formula, source, density [g/cm³]
"Pu2O3 (α, body-centred cubic, X-ray density for Pu atomic weight 244)", experimental, 10.67
Sm0.20Y0.80S, experimental, 5.183
Cr2B, experimental, 6.53
"Cr2O3 (eskolaite, 299 K)", experimental, 5.245
"TeO2 (one of two forms listed, form not named)", experimental, 5.91
"PbMn3Al4(CO3)4(SO4)O5(H2O)5 (nasledovite, measured specific gravity, fibrous oolitic aggregate)", experimental, 3.07
Ca(Yb0.5Ta0.5)O3 (perovskite-type), experimental, 6.845
"Al(OH)3 (monoclinic, 293 K)", experimental, 2.424
"Cr (hydrogen removed, 99.5-99.7% Cr, direct determination, 223 K)", experimental, 7.156
"Ba(IO3)2(H2O) (monoclinic, 291 K)", experimental, 4.657
NaIO3 (288 to 298 K), experimental, 4.27
"Ca0.5Al1.5Si10.5O0.5N15.5 (trigonal, calculated from lattice parameters)", experimental, 3.2
Bi2Te3 (slightly Bi-rich), experimental, 7.8587
"As2S3 (P21/c, orpiment)", experimental, 3.48
"Ca2MgSi2O7 (åkermanite (tetragonal, melilite group))", experimental, 2.94
"Na2CO3(H2O)10 (monoclinic, 293 K)", experimental, 1.469
"IBr (Cmc21, 273 K)", experimental, 4.4157
AgAuTe4 (sylvanite), experimental, 8.2
"KMgCl3(H2O)6 (Pnna, carnallite)", experimental, 1.59
"As (arsenolamprite, X-ray density)", experimental, 5.577
"ThO2 (theoretical density from lattice parameters, 298 K)", experimental, 10
"Al(OH)3 (P21/c, gibbsite)", experimental, 2.44
"DyCl2 (P4/n, SrBr2 type, 298 K)", experimental, 5.025
Pt0.647Ir0.353 (composition converted from weight percent), experimental, 21.79